{"formula": "PbI2 (298.15 K)", "source": "lab-measured", "heat capacity [J/(mol K)]": 78}
{"formula": "Al2SiO5 (sillimanite, 298 K)", "source": "lab-measured", "heat capacity [J/(mol K)]": 123}
{"formula": "B", "source": "lab-measured", "heat capacity [J/(mol K)]": 11}
{"formula": "Mn2SiO4 (Pnma, olivine, 298 K)", "source": "lab-measured", "heat capacity [J/(mol K)]": 128}
{"formula": "CaSiO3 (pseudowollastonite, 298.3 K)", "source": "lab-measured", "heat capacity [J/(mol K)]": 89}
{"formula": "As2O3 (298.15 K)", "source": "lab-measured", "heat capacity [J/(mol K)]": 95}
{"formula": "Cr2O3", "source": "lab-measured", "heat capacity [J/(mol K)]": 114}
{"formula": "Fe3O4 (magnetite, mean over 0-100 C, 273 to 373 K)", "source": "lab-measured", "heat capacity [J/(mol K)]": 162}